Values from experiment

As measured, KCl (saturation value, fully associated complexes, for Pb, 646 to 773 K) is found to have an activation energy of diffusion of 1.18 eV.